Measured properties

By experiment, one obtains for Zn2SiO4 (R-3, willemite, 300 K) a heat capacity of 124 J/(mol K).
Measurements on Zn (293 K) yield a heat capacity of 25.2 J/(mol K).